Laboratory data

Co (Fm-3m, A1, 273 K) | measured | resistivity 4.7 μΩ cm